| compound | temperature slope of the gap [meV/K], experimental |
|---|---|
| Ge (Fd-3m, diamond) | -0.35 |
| GaAs (F-43m, zincblende) | -0.43 |
| AlN (from exciton line position, linear region, photoluminescence, 150 to 300 K) | -0.53 |
| Bi2O3 (film, optical gap, polycrystalline film, optical absorption, 77 to 300 K) | -1.1 |